Laboratory data

Fe3O4 (Fd-3m, magnetite, inverse spinel, calculated from measured cell) was studied experimentally, and its density equals 5.196 g/cm³.
NaAl(CO3)(OH)2 (Imma, dawsonite) was studied experimentally, and its density equals 2.434 g/cm³.
Al (specific gravity 60/60 F, 289 K) was studied experimentally, and its density equals 2.702 g/cm³.
As measured, ScN (Fm-3m, B1) is found to have a density of 4.21 g/cm³.
FeWO4 (P2/c, ferberite, specific gravity) was studied experimentally, and its density equals 7.5 g/cm³.
Al2O3 (ceramic, dense alumina, approximate) was studied experimentally, and its density equals 3.9 g/cm³.
As measured, SiO2 (β-quartz (low-temperature, trigonal), 298 K) is found to have a density of 2.65 g/cm³.
As measured, U (given as specific gravity) is found to have a density of 19.05 g/cm³.
Tl2GeSe3 (triclinic) was studied experimentally, and its density equals 6.81 g/cm³.
Zn2.33Sb0.67O4 (Fd-3m, spinel) was studied experimentally, and its density equals 6.24 g/cm³.
As measured, Be is found to have a density of 1.86 g/cm³.
Nd was studied experimentally, and its density equals 6.9563 g/cm³.